Measured properties

Task: give the experimental result for BaSb2Se4 (P2_1/n setting).
Answer: unit cell a = 9.23 Å, b = 20.76 Å, c = 8.55 Å

Task: give the experimental result for InP (300 K).
Answer: unit cell a = 5.86 Å

Q: What unit cell has been measured for Al2S3 (α)?
A: a = 6.423 Å, c = 17.83 Å.

Task: give the experimental result for Na2CdGe2S6 (monoclinic).
Answer: unit cell b = 12.657 Å

Q: What unit cell has been measured for LaNiO3 (perovskite, pseudocubic cell)?
A: a = 3.846 Å.

Task: give the experimental result for NdS (cubic).
Answer: unit cell a = 5.69 Å

Q: What unit cell has been measured for BiSBr (298 K)?
A: a = 8.02 Å, b = 9.7 Å, c = 4.01 Å.

Task: give the experimental result for Sr0.62Ge2.76Cr1.24O8 (hollandite, monoclinic, unique axis c).
Answer: unit cell a = 9.868 Å, b = 9.605 Å, c = 2.892 Å

Task: give the experimental result for PrOHCO3 (P-62c).
Answer: unit cell a = 4.146 Å, c = 4.986 Å

Q: What unit cell has been measured for Ca3Be2Si3O10(OH)2 (P42/n, aminoffite)?
A: a = 9.864 Å, c = 9.93 Å.

Q: What unit cell has been measured for BaZn0.33Nb0.67O3 (perovskite, cubic or pseudocubic cell)?
A: a = 4.07 Å.

Q: What unit cell has been measured for K2Ca(SO4)2(H2O) (syngenite)?
A: a = 9.777 Å, b = 7.147 Å, c = 6.25 Å.

Task: give the experimental result for CoCrFeNi (Fm-3m, fcc).
Answer: unit cell a = 3.575 Å

Q: What unit cell has been measured for BaHg11 (Pm-3m, D2e)?
A: a = 9.6 Å.

Task: give the experimental result for SiO2 (high quartz (hexagonal, α-quartz in source), high-temperature form, stable above 573 C).
Answer: unit cell a = 5.01 Å, c = 5.47 Å

Q: What unit cell has been measured for B4C?
A: a = 5.61 Å, c = 12.14 Å.

Q: What unit cell has been measured for K2PdCl4 (P4/mmm, tetragonal)?
A: a = 7.04 Å, c = 4.1 Å.

Task: give the experimental result for Hg2GeSe4 (low-temperature tetragonal, 298 K).
Answer: unit cell a = 5.679 Å, c = 11.258 Å

Q: What unit cell has been measured for Ni3Si2 (orthorhombic)?
A: a = 12.24 Å, b = 10.81 Å, c = 6.93 Å.

Q: What unit cell has been measured for HgAl2Te4 (defect chalcopyrite structure uncertain, 298 K)?
A: a = 6.004 Å, c = 12.11 Å.

Task: give the experimental result for Ti9Fe2Ru18B8 (P4/mbm, 298 K).
Answer: unit cell a = 17.525 Å, c = 2.968 Å

Q: What unit cell has been measured for BaFe4Sb12 (Im-3, filled skutterudite)?
A: a = 9.202 Å.

Task: give the experimental result for (H2O)0.66Fe2F6 (hexagonal tungsten bronze, orthorhombic deformation).
Answer: unit cell a = 7.423 Å, b = 12.73 Å, c = 7.526 Å

Q: What unit cell has been measured for HfFe2 (P63/mmc, MgNi2 type (C36))?
A: a = 4.978 Å, c = 16.248 Å.

Task: give the experimental result for PdPb2 (I4/mcm, Fe2B type).
Answer: unit cell a = 6.835 Å, c = 5.821 Å

Task: give the experimental result for MoTe2 (monoclinic high-temperature form, water quenched, slightly Te-deficient, MoTe2-x with x 0.01-0.1).
Answer: unit cell a = 6.33 Å, b = 3.469 Å, c = 13.86 Å

Task: give the experimental result for In2S3 (α, cubic defect spinel).
Answer: unit cell a = 10.774 Å

Q: What unit cell has been measured for Gd5Si4 (powder, pseudo-Voigt peak shape)?
A: a = 7.49 Å, b = 14.754 Å, c = 7.752 Å.

Task: give the experimental result for KDy(SeO4)2 (setting Pn2_1a).
Answer: unit cell a = 27.47 Å, b = 8.989 Å, c = 5.657 Å

Task: give the experimental result for Bi2Sr2CuO6 (tetragonal).
Answer: unit cell a = 3.81 Å, c = 24.607 Å

Q: What unit cell has been measured for V8C7 (P4332, ordered cubic superstructure, ordered, doubled B1 cell, 298 K)?
A: a = 8.333 Å.

Q: What unit cell has been measured for Er3Ni13B2 (P6/mmm, 298 K)?
A: a = 4.938 Å.